Reported measurements

## Na2Fe(SO4)2(H2O)4 (at 589 nm, greatest principal value)
Experimental results
refractive index: 1.5

## Ca1.944Al2.092Fe0.981Mn0.009Si2.969O12(OH) (at 589 nm, epidote, natural, least principal value)
Experimental results
refractive index: 1.8

## NaBePO4 (at 535 nm, beryllonite, least principal value)
Experimental results
refractive index: 1.6

## TiO2 (P42/mnm, at 632.8 nm, rutile, in the basal plane)
Experimental results
refractive index: 2.6

## CaSO4 (powder, anhydrite, pigment, direction-averaged)
Experimental results
refractive index: 1.6

## Mn2Cl(OH)3 (Pnma, kempite, orange filter, middle principal value)
Experimental results
refractive index: 1.7

## TaSi2 (P6222, at 12398 nm, C40, in the basal plane)
Experimental results
refractive index: 11

## CaCO3 (R-3c, at 486.1 nm, calcite, along c, 291 K)
Experimental results
refractive index: 1.5

## SiO2 (amorphous, at 1725 nm, fiber core)
Experimental results
refractive index: 1.4

## K2Co(SO4)2(H2O)6 (at 486 nm, monoclinic, middle principal value)
Experimental results
refractive index: 1.5

## Sb2O4 (at 589 nm, cervantite, least principal value)
Experimental results
refractive index: 1.8

## SiO2 (at 589 nm, keatite, mean refractive index)
Experimental results
refractive index: 1.5

## Pb (film, at 800 nm, 78 K)
Experimental results
refractive index: 1.1

## CaBa(CO3)2 (at 589 nm, barytocalcite, natural, minor Sr, least principal value)
Experimental results
refractive index: 1.5

## BaFe2TiSi2O9 (at 589 nm, bafertisite, greatest principal value)
Experimental results
refractive index: 1.9

## Pr(NO3)3(H2O)4 (at 589 nm, least principal value)
Experimental results
refractive index: 1.5

## ZnO (single value)
Experimental results
refractive index: 2

## CuInSe2 (I-42d, chalcopyrite)
Experimental results
refractive index: 2.7

## SrF2 (at 587 nm)
Experimental results
refractive index: 1.4

## NaBr (Fm-3m, at 656 nm, rock-salt)
Experimental results
refractive index: 1.6

## K2Rh2(NH3)4(NO2)8(H2O) (at 589 nm, least principal value)
Experimental results
refractive index: 1.6

## KI (at 248 nm, 298 K)
Experimental results
refractive index: 2.1

## MnMgSi2O6 (P21/c, at 589 nm, kanoite, natural, Mn1.02Mg0.88Fe0.10, least principal value)
Experimental results
refractive index: 1.7

## SiO2 (amorphous, film, deposited from Si(OC2H5)4 at 700 C)
Experimental results
refractive index: 1.5